Task: give the experimental result for H2SO4(H2O).
Answer: unit cell a = 8.16 Å, b = 6.98 Å, c = 6.96 Å

Q: What unit cell has been measured for BN (h-BN)?
A: a = 2.504 Å, c = 6.661 Å.

Task: give the experimental result for Ga2S3 (P63mc, β, wurtzite type).
Answer: unit cell a = 3.682 Å, c = 6.031 Å

Q: What unit cell has been measured for EuBa2Cu3O7.1 (orthorhombic 123)?
A: c = 11.704 Å.

Task: give the experimental result for Ca9PbCl2(PO4)6 (H5_7 type).
Answer: unit cell a = 9.66 Å, c = 6.88 Å

Q: What unit cell has been measured for Ti (Im-3m, β, bcc, high-temperature phase)?
A: a = 3.313 Å.

Task: give the experimental result for Li2CdGeSe4 (orthorhombic).
Answer: unit cell a = 14.144 Å, b = 8.305 Å, c = 6.681 Å

Task: give the experimental result for BaCeO3 (perovskite, distorted perovskite, multiple cell).
Answer: unit cell a = 8.77 Å, b = 8.77 Å, c = 8.77 Å

Task: give the experimental result for Na2Fe2Al(PO4)3 (wyllieite, natural mineral with minor Mn, Mg, Ca).
Answer: unit cell a = 11.868 Å, b = 12.382 Å, c = 6.354 Å

Task: give the experimental result for PrAu0.75Ga3.25 (I4/mmm, Al4Ba type).
Answer: unit cell a = 4.32 Å, c = 10.653 Å

Q: What unit cell has been measured for Zr0.85Ca0.15O1.85 (Fm-3m, cubic fluorite)?
A: a = 5.144 Å.

Task: give the experimental result for GdTiO3 (orthorhombic, Pbnm, 298 K).
Answer: unit cell a = 5.393 Å, b = 5.691 Å, c = 7.664 Å